Laboratory data

Fe2N by measurement -> density 7.1 g/cm³
Ge2Sn2Sb2Te7 (cubic, quenched metastable high-temperature phase) by measurement -> density 6.3 g/cm³
Si3N4 (ceramic) by measurement -> density 3.2 g/cm³
FeSiBe3 (Φ, phase has wide composition range) by measurement -> density 3.8 g/cm³
FeOOH (Cmcm, γ, lepidocrocite) by measurement -> density 4 g/cm³
MnSO4(H2O)1 (298 K) by measurement -> density 3 g/cm³
Al2O3 (ceramic, Lucalox dense alumina) by measurement -> density 4 g/cm³
Sm4S3(Si2O7) (calculated from the X-ray cell) by measurement -> density 5.9 g/cm³
CaSiO3 (wollastonite, theoretical density) by measurement -> density 2.9 g/cm³
KMnO4 (orthorhombic, listed as specific gravity) by measurement -> density 2.7 g/cm³
Li4SiO4 by measurement -> density 2.3 g/cm³
NaFePO4 (Pnma, maricite, measured specific gravity, natural mineral) by measurement -> density 3.7 g/cm³